Reported measurements

compound, source, piezoelectric coefficient d15 [pC/N]
"Pb(Mg0.3333Nb0.6667)0.67Ti0.33O3 ([001]-poled, multidomain, effective 4mm symmetry, 298 K)", lab-measured, 146
PbZr0.52Ti0.48O3 (bulk), lab-measured, 494
"BaTiO3 (ceramic, poled ceramic)", lab-measured, 250
BaTiO3, lab-measured, 400
LiNbO3 (sign convention uncertain), lab-measured, 74
"Pb(Zn0.3333Nb0.6667)0.93Ti0.07O3 ([001]-poled, multidomain, effective 4mm symmetry, 298 K)", lab-measured, 176
"Bi4Ti3O12 (ceramic, poled ceramic)", lab-measured, 16
"CdS (labelled cubic but constants have hexagonal symmetry, 298 K)", lab-measured, -14
"BaTiO3 (ceramic, commercial poled ceramic)", lab-measured, 270
LiGaO2 (mm2), lab-measured, -6.1
LiNbO3, lab-measured, 74
BaMgF4, lab-measured, -5.3
LiNbO3, lab-measured, 69
PbTiO3, lab-measured, 53
"PbMg0.193Nb0.387Ti0.42O3 (tetragonal, single-domain, 298 K)", lab-measured, 131
"CdS (P63mc, wurtzite)", lab-measured, -13.98